According to lab measurements, Li (given as Cv, 298 K) has a heat capacity of 24 J/(mol K). According to lab measurements, AgCl (298 K) has a heat capacity of 53 J/(mol K). In the laboratory, V (298 K) shows a heat capacity of 25 J/(mol K). According to lab measurements, TaN (hexagonal) has a heat capacity of 37 J/(mol K). In the laboratory, Na2CO3 (298 K) shows a heat capacity of 111 J/(mol K). In the laboratory, S (Fddd, orthorhombic A16, 298 K) shows a heat capacity of 23 J/(mol K). In the laboratory, Ca (mean over range, 273 to 373 K) shows a heat capacity of 25 J/(mol K). According to lab measurements, MnO2 (β, 298 K) has a heat capacity of 54 J/(mol K). In the laboratory, NaAlSi2O6 (jadeite, 298 K) shows a heat capacity of 160 J/(mol K). According to lab measurements, Mo2N (approximate value, 294 K) has a heat capacity of 60 J/(mol K). In the laboratory, KI (cubic, 270 K) shows a heat capacity of 52 J/(mol K). In the laboratory, Zr (P63/mmc, α (hcp)) shows a heat capacity of 25 J/(mol K). According to lab measurements, CaAl2Si2O8 (298 K) has a heat capacity of 211 J/(mol K). According to lab measurements, RbF (298 K) has a heat capacity of 50 J/(mol K). In the laboratory, Ni0.51Ti0.49 (polycrystal) shows a heat capacity of 26 J/(mol K). In the laboratory, V3Si (298.15 K) shows a heat capacity of 91 J/(mol K). According to lab measurements, Rh (from tabulated Cp(T) polynomial fit, 298 K) has a heat capacity of 25 J/(mol K). In the laboratory, Tl (mean value, about room temperature to 100 C) shows a heat capacity of 28 J/(mol K). In the laboratory, K2O (298 K) shows a heat capacity of 74 J/(mol K). In the laboratory, Na2S (298 K) shows a heat capacity of 79 J/(mol K). According to lab measurements, Li (298 K) has a heat capacity of 24 J/(mol K). In the laboratory, SiO2 (P41212, low cristobalite (α), 298 K) shows a heat capacity of 44 J/(mol K). In the laboratory, Sm (trigonal) shows a heat capacity of 30 J/(mol K). In the laboratory, PbCO3 (298.15 K) shows a heat capacity of 87 J/(mol K). According to lab measurements, FeTe2 (302.2 K) has a heat capacity of 74 J/(mol K). In the laboratory, Cr2O3 (smooth curve from 298-1800 K data, omits peak near 306 K, 298.15 K) shows a heat capacity of 104 J/(mol K). In the laboratory, Zn (298.15 K) shows a heat capacity of 25 J/(mol K). According to lab measurements, Co has a heat capacity of 26 J/(mol K). According to lab measurements, CaSO4 (Cmcm, anhydrite, 298 K) has a heat capacity of 100 J/(mol K). In the laboratory, SbBr3 (298 K) shows a heat capacity of 108 J/(mol K). In the laboratory, Mn (α, 298 K) shows a heat capacity of 26 J/(mol K). According to lab measurements, Co (293 K) has a heat capacity of 24 J/(mol K).